Measured properties

CeSCl (orthorhombic) by measurement -> unit cell a = 7.04 Å, b = 13.46 Å, c = 6.76 Å
BiY0.9Eu0.1InNbO7 (Fd-3m, powder, cubic pyrochlore, 298 K) by measurement -> unit cell a = 10.568 Å